Measured properties

compound, source, breakdown field [MV/cm]
"Al2O3 (film, anodized or evaporated)", measured, 4
BaTiO3 (0.2 mm thick), measured, 0.04
"BN (film, hexagonal, CVD-grown multilayer, 10-11 layers)", measured, 9.3
"Si3N4 (amorphous, film, PECVD film on GaN)", measured, 1.5
"SiO2 (amorphous, film, LPCVD from TEOS + O2 at 700 C, contains OH)", measured, 10
"SiO2 (amorphous, film, dc, very thin defect-free oxide, intrinsic limit, 298 K)", measured, 10
"SiO2 (amorphous, film, approximate, gate dielectric on SiC)", measured, 10
"KBr (dc, 0.014 cm thick, 298 K)", measured, 0.82
"Si3N4 (amorphous, film, plasma CVD film)", measured, 6
"SiO2 (amorphous, film, vapor phase deposited)", measured, 3
"SiC (P63mc, 6H, donor doping 1e17 cm-3, along c)", measured, 3.2
"HfO2 (film, 25 nm thick film, 298 K)", measured, 7.4
"KCl (at 1060 nm, optical breakdown, 30 ps Nd:YAG laser pulses)", measured, 5.9
"GaP (maximum reported value, 300 K)", measured, 1
"SrTiO3 (approximate, 298 K)", measured, 0.08
"SiO2 (amorphous, fused quartz, dielectric strength of bulk commercial material, 293 K)", measured, 0.16
"BaZr0.2Ti0.8O3 (film, with introduced local disorder, highest value)", measured, 5.7
"ZrO2 (film, CVD, 30 nm thick, Al electrode, annealed 800 C O2 + HCl)", measured, 4
SiC, measured, 3
"Si (at 2940 nm, laser-induced, optical field)", measured, 0.13
"Si3N4 (film, RF sputtered film)", measured, 1
La2O3 (film), measured, 4.2
"SiO2 (amorphous, film, CVD from TEOS at 700 C)", measured, 10
RbBr (298 K), measured, 0.63
"SiC (F-43m, 3C)", measured, 1.5
SiC, measured, 4
"Al2O3 (film, 0.03 um thick)", measured, 7
"Zr0.45Sn0.06Ti0.48O2 (film, PEALD film in Pt/Pt MIM capacitor)", measured, 3.3
TiO2 (298 K), measured, 0.08
"ZrTiO4 (ceramic, capacitor ceramic)", measured, 0.32
"SiC (P63mc, 1e+17 carriers per cm³, 6H, n-type, donor doping 1e17 cm-3, along c, 300 K)", measured, 3.2
"C (Fd-3m, diamond, intrinsic, 298 K)", measured, 10